Ni (at 546 nm, synthetic material) by measurement -> reflectance 63 %